Laboratory data

formula & method & optical gap [eV] \\
\hline
NiO (film, SILAR film, annealed at 400 C, 13 nm crystallites) & experiment & 3.11 \\
InN (P63mc, film, 1e+18 carriers per cm³, wurtzite, 1 um thick film, optical absorption, 298 K) & experiment & 0.68 \\
C0.73H0.27 (amorphous, film, hard a-C:H, hard diamondlike a-C:H, 27 at.% H) & experiment & 1.1 \\
Ga2O3 (β, near-edge absorption, E parallel to [001], along [001]) & experiment & 4.56 \\
TiO2 (undoped) & experiment & 3.3 \\
ZnO (P63mc, film, wurtzite, direct; flame CVD film deposited at 100 °C, optical transmission) & experiment & 3.3 \\
WO3 (film, sputtered at 13.79% O2 partial pressure, on glass, optical absorption Tauc plot) & experiment & 3.02 \\
Bi3O4Cl (powder, indirect) & experiment & 2.79 \\
SmTaO4 (C2/c, diffuse reflectance) & experiment & 3.68 \\
Pb0.95Sn0.05Se0.80Te0.20 (film, FTIR absorption edge, 300 K) & experiment & 0.2 \\
EuTe (optical absorption, 298 K) & experiment & 2.2 \\
PbSe(CdSe)0.08 (infrared absorption) & experiment & 0.41 \\